Measured properties

When Fe3O4 (magnetite) is measured, the Curie temperature is 850 K.
When Gd0.17Cu0.83 (amorphous) is measured, the Curie temperature is 35 K.
When Dy is measured, the Curie temperature is 91 K.
When Fe5Sn3 (γ3) is measured, the Curie temperature is 632 K.